Measured properties

As measured, GaAs (298 K) is found to have a thermal conductivity of 38 W/(m K).
Mn (200 K) was studied experimentally, and its thermal conductivity equals 7.17 W/(m K).
Al2O3 (polycrystal, 173 K) was studied experimentally, and its thermal conductivity equals 50.27 W/(m K).
As measured, Fe (373 K) is found to have a thermal conductivity of 72.1 W/(m K).
Au (room temperature or 0-100 C mean) was studied experimentally, and its thermal conductivity equals 293 W/(m K).
As measured, SiO2 (quartz, along c, 293 K) is found to have a thermal conductivity of 13.4 W/(m K).
Pd (100 K) was studied experimentally, and its thermal conductivity equals 76.5 W/(m K).
As measured, Be3Al2Si6O18 (beryl, mean over directions, natural mineral, 298 K) is found to have a thermal conductivity of 3.99 W/(m K).